According to lab measurements, Pt (fcc, self-diffusion, for Pt) has a diffusion prefactor D0 of 0.33 cm²/s.
According to lab measurements, Ag0.9344Cu0.0656 (polycrystal, for Ag, 973 to 1163 K) has a diffusion prefactor D0 of 0.51 cm²/s.
In the laboratory, Ag (polycrystal, volume diffusion, high temperatures above about 700 C, for Ag) shows a diffusion prefactor D0 of 0.895 cm²/s.
In the laboratory, Ge (for Ga) shows a diffusion prefactor D0 of 140 cm²/s.
In the laboratory, Co2TiO4 (spinel, for Co, 1273 to 1473 K) shows a diffusion prefactor D0 of 50000 cm²/s.
According to lab measurements, Fe0.81V0.19 (polycrystal, for V, 1273 to 1723 K) has a diffusion prefactor D0 of 1.66 cm²/s.
In the laboratory, Al (for Al) shows a diffusion prefactor D0 of 0.143 cm²/s.
In the laboratory, CdTe (Cd-saturated, for Te, 783 to 1203 K) shows a diffusion prefactor D0 of 8.54e-07 cm²/s.
According to lab measurements, Zr (for N, 1193 to 1913 K) has a diffusion prefactor D0 of 0.015 cm²/s.
According to lab measurements, Zr (Im-3m, polycrystal, β, for Fe, 1173 to 1673 K) has a diffusion prefactor D0 of 0.0091 cm²/s.
In the laboratory, Si (for K, 1073 to 1373 K) shows a diffusion prefactor D0 of 0.0011 cm²/s.
According to lab measurements, SiO2 (amorphous, silica glass, molecular diffusion, for H2) has a diffusion prefactor D0 of 0.00056 cm²/s.